## SiC (mirror substrate grade, density 3.05 g/cm3)
Experimental results
linear thermal expansion coefficient: 2.5 10⁻⁶/K

## Si3N4 (ceramic, >99% pure, 298 to 673 K)
Experimental results
linear thermal expansion coefficient: 3.2 10⁻⁶/K

## ZnS (polycrystal, Irtran 2, 298 to 573 K)
Experimental results
linear thermal expansion coefficient: 6.9 10⁻⁶/K

## Co (99.9% purity, 473 K)
Experimental results
linear thermal expansion coefficient: 14 10⁻⁶/K

## AlN (ceramic, commercial substrate, likely contains sintering aids, 298 to 673 K)
Experimental results
linear thermal expansion coefficient: 4.5 10⁻⁶/K

## ZnS (polycrystal, CVD, treated at high temperature and pressure)
Experimental results
linear thermal expansion coefficient: 6.5 10⁻⁶/K

## Gd2Fe16.5Cr0.5 (P63/mmc, Th2Ni17 type, along c, 294 to 472 K)
Experimental results
linear thermal expansion coefficient: -2.8 10⁻⁶/K

## CdSe (hexagonal, point group 6mm, in the basal plane, 77 to 298 K)
Experimental results
linear thermal expansion coefficient: 4.4 10⁻⁶/K

## SiO2 (α-quartz, along c, 293 K)
Experimental results
linear thermal expansion coefficient: 7.5 10⁻⁶/K

## CaCO3 (along c, 323 K)
Experimental results
linear thermal expansion coefficient: 27 10⁻⁶/K

## P (cubic, 293 to 313 K)
Experimental results
linear thermal expansion coefficient: 125 10⁻⁶/K

## ThO2 (1273 K)
Experimental results
linear thermal expansion coefficient: 9 10⁻⁶/K

## SiC (mean linear, up to 1000 C)
Experimental results
linear thermal expansion coefficient: 5.2 10⁻⁶/K

## SiO2 (α tridymite, 298 to 390 K)
Experimental results
linear thermal expansion coefficient: 18 10⁻⁶/K

## Rb3C60 (powder)
Experimental results
linear thermal expansion coefficient: 31 10⁻⁶/K

## C (P63/mmc, graphite, along c, 288 to 1073 K)
Experimental results
linear thermal expansion coefficient: 28 10⁻⁶/K

## Zr (P63/mmc, α, hcp (A3), Hf content below 0.01%, along c, 473 K)
Experimental results
linear thermal expansion coefficient: 8.9 10⁻⁶/K

## Al2O3 (sapphire, in the basal plane)
Experimental results
linear thermal expansion coefficient: 7 10⁻⁶/K

## Gd2Zr2O7 (1473 K)
Experimental results
linear thermal expansion coefficient: 12 10⁻⁶/K

## SrZrO3 (298 to 1273 K)
Experimental results
linear thermal expansion coefficient: 9.6 10⁻⁶/K

## TiN (Fm-3m, rocksalt)
Experimental results
linear thermal expansion coefficient: 9 10⁻⁶/K

## SiO2 (amorphous, mean over range, 273 to 473 K)
Experimental results
linear thermal expansion coefficient: 0.6 10⁻⁶/K

## Mn3(Cu0.5Sn0.3Mn0.2)N (antiperovskite, largest value, at broadened lattice transition, 190 to 235 K)
Experimental results
linear thermal expansion coefficient: -65 10⁻⁶/K

## U0.8Pu0.2O2 (Fm-3m, CaF2 type, mean up to 1270 K)
Experimental results
linear thermal expansion coefficient: 10 10⁻⁶/K